Values from experiment

Mg (473 K) | measured | linear thermal expansion coefficient 29.1 10⁻⁶/K
SrF2 (Fm-3m, CaF2 structure, 298 K) | measured | linear thermal expansion coefficient 18.04 10⁻⁶/K
Y3Al5O12 (garnet, 1273 K) | measured | linear thermal expansion coefficient 9.1 10⁻⁶/K
CsBr (293 K) | measured | linear thermal expansion coefficient 46.8 10⁻⁶/K
W2C (hexagonal, 298 to 1773 K) | measured | linear thermal expansion coefficient 4 10⁻⁶/K
MgCO3 (R-3c, magnesite, along a) | measured | linear thermal expansion coefficient 6.75 10⁻⁶/K
Al2O3 (corundum, ruby, Cr-doped, along c) | measured | linear thermal expansion coefficient 5.31 10⁻⁶/K
UO2 (300 to 673 K) | measured | linear thermal expansion coefficient 9.18 10⁻⁶/K
Al2SiO5 (sillimanite, along b, 298 to 1273 K) | measured | linear thermal expansion coefficient 7.73 10⁻⁶/K
Nb2O5 (298 to 673 K) | measured | linear thermal expansion coefficient 0.6 10⁻⁶/K
Si (polycrystal, polysilicon, 298 K) | measured | linear thermal expansion coefficient 2.7 10⁻⁶/K
AlPO4 (powder, low-cristobalite, along c) | measured | linear thermal expansion coefficient 44.5 10⁻⁶/K
Mo2C (hexagonal, along c, 298 K) | measured | linear thermal expansion coefficient 7.5 10⁻⁶/K
RuO2 (P42/mnm, rutile, along c, 923 K) | measured | linear thermal expansion coefficient -5.7 10⁻⁶/K
SiO2 (β2 tridymite, mean from 25 C, spans phase transitions, 298 to 436 K) | measured | linear thermal expansion coefficient 31.9 10⁻⁶/K
Cr (Im-3m, bcc, 293 K) | measured | linear thermal expansion coefficient 5 10⁻⁶/K